Measured properties

- VB2 (hexagonal): Vickers hardness (experimental) 21.5 GPa
- Al2O3 (sapphire, synthetic sapphire, along c): Vickers hardness (experimental) 17.4 GPa
- Ti3SiC2 (polycrystal): Vickers hardness (experimental) 4.2 GPa
- Al2O3 (ceramic, 99.9% purity): Vickers hardness (experimental) 17.5 GPa
- Fe83B17 (amorphous, Meyer hardness, 1.08 HV): Vickers hardness (experimental) 10.044 GPa
- Bi2Te2.85Se0.15 (n-type, doped with 0.04% SbI3, gas atomized): Vickers hardness (experimental) 0.44 GPa
- Si3N4 (ceramic, 9.8 N load, projectile ball): Vickers hardness (experimental) 15.1 GPa
- AlN (ceramic, purity >99.5%): Vickers hardness (experimental) 11.76 GPa
- Se (amorphous): Vickers hardness (experimental) 0.3 GPa
- Ti55C45 (Fm-3m, ceramic, NaCl type, hot pressed, submicron grains): Vickers hardness (experimental) 22.2 GPa
- TiB2 (ceramic, load 0.5 N, fine-grained, sintered 1200 C at 4 GPa, 1-3% porosity, 293 K): Vickers hardness (experimental) 25.6 GPa